Experimental results

Q: What refractive index has been measured for GaAs (at 900 nm, approximate, at lasing wavelength)?
A: 3.6.